Laboratory data

According to lab measurements, Se (polycrystal, for Hg, 298 to 373 K) has an activation energy of diffusion of 1.2 kcal/mol.

In the laboratory, Ti (polycrystal, beta, low-energy term of two-exponential fit, for Mo, 1173 to 1873 K) shows an activation energy of diffusion of 43 kcal/mol.

According to lab measurements, Sn (for Sn, along [100], 451 to 495 K) has an activation energy of diffusion of 23.3 kcal/mol.

According to lab measurements, Fe0.865Al0.135 (polycrystal, for Fe) has an activation energy of diffusion of 52 kcal/mol.

According to lab measurements, Na0.78WO3 (for Na) has an activation energy of diffusion of 51.8 kcal/mol.

According to lab measurements, Li (polycrystal, for Pb, 402 to 442 K) has an activation energy of diffusion of 25.2 kcal/mol.

According to lab measurements, Co0.90Al0.10 (for Co) has an activation energy of diffusion of 67.5 kcal/mol.

According to lab measurements, Pb (Fm-3m, fcc, for Pb) has an activation energy of diffusion of 24.2 kcal/mol.

According to lab measurements, Nb (for S, 1373 to 1773 K) has an activation energy of diffusion of 73.1 kcal/mol.

According to lab measurements, CaAl2Si7O18(H2O)6 (heulandite, self-diffusion of zeolitic water, for H2O) has an activation energy of diffusion of 11 kcal/mol.

According to lab measurements, CaO (polycrystal, for Ca, 1173 to 1673 K) has an activation energy of diffusion of 81 kcal/mol.

According to lab measurements, Zr (polycrystal, β, for V, 1143 to 1473 K) has an activation energy of diffusion of 45.8 kcal/mol.

In the laboratory, CaAl2Si2O8 (anorthite, for Ar) shows an activation energy of diffusion of 56 kcal/mol.

In the laboratory, NiO (pure NiO, includes vacancy formation, for Cr) shows an activation energy of diffusion of 67.4 kcal/mol.

According to lab measurements, Ge (for Ge, 1004 to 1189 K) has an activation energy of diffusion of 69.4 kcal/mol.

In the laboratory, Cr0.715Fe0.285 (for Fe, 1223 to 1523 K) shows an activation energy of diffusion of 74.5 kcal/mol.

In the laboratory, Sn (for Cu, in the basal plane, 413 to 493 K) shows an activation energy of diffusion of 7.9 kcal/mol.

In the laboratory, Cr0.1Ti0.9 (polycrystal, for Cr, 1198 to 1453 K) shows an activation energy of diffusion of 40.2 kcal/mol.

According to lab measurements, Fe (for Fe, 1337 to 1666 K) has an activation energy of diffusion of 64.5 kcal/mol.

According to lab measurements, CaFe2O4 (for Fe, 1073 to 1473 K) has an activation energy of diffusion of 72 kcal/mol.

According to lab measurements, Al (chemical diffusion, 0-0.002 at.% Na, for Na, 823 to 923 K) has an activation energy of diffusion of 32 kcal/mol.

According to lab measurements, Zr (Im-3m, β, bcc, for Zr) has an activation energy of diffusion of 38 kcal/mol.

According to lab measurements, Nb0.4Ti0.6 (interdiffusion, from smoothed plot against composition, for Nb, 1273 to 1863 K) has an activation energy of diffusion of 50 kcal/mol.

According to lab measurements, Sn (for Ag, in the basal plane, 408 to 498 K) has an activation energy of diffusion of 18.4 kcal/mol.